Researchers measured BaO (enthalpy of atomisation at 298 K, 298.15 K) and found that its cohesive energy is 983 kJ/mol. When Pt (0 K) is measured, the cohesive energy is 564 kJ/mol. When Nb (standard enthalpy of vaporization to monatomic gas at 298 K, 298 K) is measured, the cohesive energy is 733 kJ/mol. When V (sublimation enthalpy at 25 C, 298 K) is measured, the cohesive energy is 515 kJ/mol. When Be (P63/mmc, A3 (hcp), enthalpy of sublimation at 298 K, 298 K) is measured, the cohesive energy is 324.3 kJ/mol. Researchers measured CaSO4 (standard enthalpy of atomisation, 298 K) and found that its cohesive energy is 2887.8 kJ/mol. When Cu (heat of atomization) is measured, the cohesive energy is 341 kJ/mol. When Po (0 K) is measured, the cohesive energy is 145 kJ/mol. When SrSe is measured, the cohesive energy is 776 kJ/mol. When Tl (enthalpy of atomization at 298 K, from standard state, 298 K) is measured, the cohesive energy is 182.21 kJ/mol. Researchers measured Pr (standard enthalpy of atomization) and found that its cohesive energy is 357 kJ/mol. When Li (standard atomisation enthalpy at 298 K, 298 K) is measured, the cohesive energy is 161 kJ/mol.